formula & method & Curie-Weiss temperature [K] \\
\hline
MnF3 (Curie-Weiss fit 90 to 290 K) & experiment & 8 \\
GdMn6Al6 (I4/mmm, ThMn12 type) & experiment & -9 \\
NiO (Fm-3m, NaCl type) & experiment & -1300 \\
Co3Mo3C (η-carbide type) & experiment & -124 \\
CeCoGe3 (I4mm, BaNiSn3 type) & experiment & -51 \\
CsEuF3 & experiment & -5 \\
Ti0.258Ni0.242Al0.500 & experiment & -8 \\
ErAl1.7Ni0.3 & experiment & 6 \\
Cs3MnCl5 (I4/mcm, Cs3CoCl5 type, fit below 4 K) & experiment & -0.9 \\
U0.5Ho0.5Ga2 (P6/mmm, AlB2 type) & experiment & 15.5 \\
NdCr2Si2C (P4/mmm, polycrystal, CeMg2Si2 type, modified Curie-Weiss fit) & experiment & 20 \\
USnPt (F-43m, MgAgAs type) & experiment & -100 \\
CrSb (P63/mmc, NiAs type) & experiment & -550 \\
Y2BaCuO5 (green phase, earlier determination) & experiment & -38 \\
TbRhSn (Fe2P type) & experiment & 4 \\
CsNiI3 (Curie-Weiss fit above 190 K) & experiment & -250 \\